Laboratory data

YN (298 K) was studied experimentally, and its formation enthalpy equals -301 kJ/mol.